Q: What static permittivity has been measured for SiO2 (quartz, constant stress (unclamped), in the basal plane)?
A: 4.5.

Q: What static permittivity has been measured for KMg3(AlSi3O10)(OH)2 (phlogopite, at 1 GHz, natural mica)?
A: 6.

Task: give the experimental result for AlSb (zincblende, 300 K).
Answer: static permittivity 12

Q: What static permittivity has been measured for SrTiO3 (cubic perovskite)?
A: 277.

Q: What static permittivity has been measured for CaCO3 (aragonite, along c, 298 K)?
A: 7.

Task: give the experimental result for S (orthorhombic, at about 100 MHz, along b).
Answer: static permittivity 3.9

Task: give the experimental result for Rb2MnCl4 (I4/mmm, K2NiF4 type, along c, 300 K).
Answer: static permittivity 6.7

Q: What static permittivity has been measured for ZnO (point group 6mm, along c)?
A: 8.8.

Task: give the experimental result for Ta2O5 (amorphous, ac value).
Answer: static permittivity 28

Task: give the experimental result for KCl (Fm-3m, sylvite, at 400 MHz).
Answer: static permittivity 4.8

Q: What static permittivity has been measured for Li2TiO3 (ceramic, microwave, sintered with LiF aid at 950 C)?
A: 24.

Task: give the experimental result for Ba4Nd9.33Ti18O54 (ceramic, microwave frequency).
Answer: static permittivity 82

Task: give the experimental result for BN (ceramic, hot-pressed, at 1 MHz, 298 K).
Answer: static permittivity 4.2

Q: What static permittivity has been measured for ZnS (F-43m, zinc blende, 300 K)?
A: 7.5.

Q: What static permittivity has been measured for MgCO3 (magnesite, natural mineral)?
A: 7.

Q: What static permittivity has been measured for Ba0.5Sr0.5Nb2O6 (tetragonal tungsten bronze, along c)?
A: 500.